{"formula": "Pr2Mn17C1.77 (R-3m, Th2Zn17 type)", "source": "experimental", "unit cell": "a = 8.871 Å, c = 12.783 Å"}
{"formula": "La3Ni2B2N3 (tetragonal)", "source": "experimental", "unit cell": "c = 20.563 Å"}
{"formula": "Nb4N3 (γ, tetragonal deformed NaCl type)", "source": "experimental", "unit cell": "a = 4.385 Å, c = 4.32 Å"}
{"formula": "Ni3(NO3)2(OH)4 (P-3m1, hexagonal, Ni(OH)2-derived, second of two probable crystallite types)", "source": "experimental", "unit cell": "a = 3.13 Å"}